compound, source, static permittivity
"Na0.376Bi0.376Ba0.048Sr0.2TiO3 (ceramic, perovskite, at 1 kHz)", lab-measured, 2711
"(Mg0.6Zn0.4)0.95Co0.05TiO3 (ceramic, microwave frequency)", lab-measured, 19.6
"GaAs (from fit to microwave data, 300 K)", lab-measured, 12.85
"BaTiO3 (ceramic, approximate value, 298 K)", lab-measured, 3000
"Si4Al2O2N6 (ceramic, β)", lab-measured, 7.4
Sr0.5Ba0.5Nb2O6, lab-measured, 380
"Ba2NaNb5O15 (point group mm2, along b)", lab-measured, 227
"LiZnP (F-43m, zincblende)", lab-measured, 9.6
"Ta2O5 (film, at 0.1-50 kHz, anodized film)", lab-measured, 25
"Sr2Nb2O7 (eps11, at 1 kHz, along a, 298 K)", lab-measured, 75
"Mg4Nb1.9375V0.0625O9 (ceramic, ordered corundum-type, at microwave frequencies)", lab-measured, 11.6
"HgS (α, along c)", lab-measured, 23.5
"Si (intrinsic, zero-frequency limit of measured n squared, free-carrier contribution excluded)", lab-measured, 11.695
"Al2O3 (ceramic, at 50 Hz, 99% alumina, density 3.7 g/cm3, 298 K)", lab-measured, 9
Ge3N4 (film), lab-measured, 6.5
"HfS2 (P-3m1, CdI2 type, from oscillator fit to reflectance, in the basal plane, 298 K)", lab-measured, 23.1
K2(UO2)2(VO4)2(H2O)3 (carnotite), lab-measured, 9.3
"Al2O3 (sapphire, 1 MHz to 8.5 GHz, in the basal plane, 298 K)", lab-measured, 9.39
Al2O3 (at 3 GHz), lab-measured, 8.8
"Li0.5Sm0.5TiO3 (ceramic, perovskite, at microwave frequency)", lab-measured, 52.6
"AlN (ceramic, at MHz, commercial sintered ceramic)", lab-measured, 9
"InAs (zincblende, 300 K)", lab-measured, 15.1
"BaB2O4 (β, unclamped, along c)", lab-measured, 8.1
"Al2O3 (R-3c, sapphire, at 1 MHz, in the basal plane, 298 K)", lab-measured, 9.4
"SiO2 (film, MFI zeolite, pure-silica zeolite, polycrystalline in situ film)", lab-measured, 2.7
"CaTiO3 (at microwave frequency, approximate)", lab-measured, 160
"LiNbO3 (clamped, from infrared data, along c, 298 K)", lab-measured, 26
"Pb0.93Sn0.07Se (Fm-3m, NaCl type, 300 K)", lab-measured, 227
"BaNd2Ti4O12 (ceramic, at 5 GHz)", lab-measured, 84
"Ba2NaNb5O15 (along b, 298 K)", lab-measured, 242
Sr2Nb2O7 (at 10 kHz), lab-measured, 48
ZnSe, lab-measured, 8.1